Task: give the experimental result for La (sublimation enthalpy at 298 K, 298 K).
Answer: cohesive energy 102 kcal/mol

Q: What cohesive energy has been measured for Cu (heat of sublimation)?
A: 80.8 kcal/mol.

Task: give the experimental result for B (heat of atomisation).
Answer: cohesive energy 135 kcal/mol

Task: give the experimental result for Np (sublimation enthalpy at 298 K, 298 K).
Answer: cohesive energy 110 kcal/mol

Q: What cohesive energy has been measured for Cd (heat of sublimation at room temperature, 298 K)?
A: 26.8 kcal/mol.

Task: give the experimental result for Zn (enthalpy of atomization at 298.15 K, 298 K).
Answer: cohesive energy 30.85 kcal/mol

Task: give the experimental result for Nd (α (hcp), enthalpy of atomization, 298 K).
Answer: cohesive energy 77.3 kcal/mol

Q: What cohesive energy has been measured for Li2O (298 K)?
A: 279 kcal/mol.

Task: give the experimental result for In (enthalpy of formation of monatomic gas at 0 K, 0 K).
Answer: cohesive energy 58.25 kcal/mol

Q: What cohesive energy has been measured for Ti (heat of sublimation to free atoms, 298 K)?
A: 112 kcal/mol.

Task: give the experimental result for Sb (enthalpy of atomisation at 298 K, 298 K).
Answer: cohesive energy 60.8 kcal/mol

Q: What cohesive energy has been measured for Sm (heat of sublimation at 25 °C, 298 K)?
A: 49.3 kcal/mol.

Q: What cohesive energy has been measured for Te (heat of atomization, 300 K)?
A: 46 kcal/mol.

Q: What cohesive energy has been measured for Co (enthalpy of vaporization, solid to gaseous atoms)?
A: 105 kcal/mol.

Q: What cohesive energy has been measured for Hg (solid)?
A: 15.5 kcal/mol.

Task: give the experimental result for Yb (atomization enthalpy at 298 K, 298 K).
Answer: cohesive energy 38.2 kcal/mol

Q: What cohesive energy has been measured for Nd2S3?
A: 621.34 kcal/mol.

Task: give the experimental result for B (heat of sublimation).
Answer: cohesive energy 132 kcal/mol

Q: What cohesive energy has been measured for CuI?
A: 123 kcal/mol.

Q: What cohesive energy has been measured for Sn (white tin, enthalpy of atomization)?
A: 72 kcal/mol.

Q: What cohesive energy has been measured for Be (P63/mmc, hcp, heat of sublimation)?
A: 78 kcal/mol.

Task: give the experimental result for Pt (enthalpy of formation of gaseous atoms at 298 K, 298 K).
Answer: cohesive energy 135 kcal/mol

Task: give the experimental result for Li (heat of sublimation to monatomic gas).
Answer: cohesive energy 38.41 kcal/mol

Task: give the experimental result for Rh (heat of formation of gaseous atoms).
Answer: cohesive energy 133 kcal/mol